formula, source, activation energy of ionic conduction [eV]
"LiAl11O17 (β-alumina, for Li)", measured, 0.19
"Ce0.8Sm0.15Ca0.04Ba0.01O1.875 (ceramic, total conductivity in air, oxygen content nominal, for O, 873 to 1173 K)", measured, 0.82
"Ba3Ca1.18Nb1.82O9 (protonic conduction, oxygen-deficient (delta not given), for H)", measured, 0.54
"EuBa2Cu3O7 (ceramic, orthorhombic, oxygen-deficient (O7-x), bulk, from log σT, for O)", measured, 0.93
"Cu1.75Se (mixed conductor, for Cu)", measured, 0.05
"LiBr (polycrystal, 623 to 773 K)", measured, 1.22
"Gd2Zr2O7 (Fd-3m, pyrochlore, for O)", measured, 0.87
"MgO (intrinsic, high-purity samples, high temperature (above about 1300 K), for Mg)", measured, 3.5
"CuBr (γ, for Cu, 513 to 653 K)", measured, 1.508
PbCl2 (doped with 0.005 KCl), measured, 0.3852
"Li3Fe2(PO4)3 (ceramic, monoclinic β-Fe2(SO4)3 type, grain dc conduction, combustion synthesis with glycine, for Li)", measured, 0.79
(ThO2)0.92(Y2O3)0.08 (for O), measured, 1.1
"NaNO2 (paraelectric phase, Y-cut, approximate value, along b)", measured, 1.5
"Ce0.8Sm0.2O1.9 (film, grain contribution, nanocrystalline film on Pt, low-temperature range, for O)", measured, 0.7
NaBr (723 to 973 K), measured, 1.68
TlCl (648 to 698 K), measured, 0.87